Experimental results

## Ca10(AsO4)6Cl2 (P63/m, apatite)
Measured results
unit cell: a = 10.08 Å, c = 6.81 Å

## NdTaO4 (M' (monoclinic))
Measured results
unit cell: a = 5.43 Å, b = 5.6 Å, c = 5.24 Å

## ThBi2 (P4/nmm, C38)
Measured results
unit cell: a = 4.49 Å

## Cr23C6 (complex cubic, 298 K)
Measured results
unit cell: a = 10.65 Å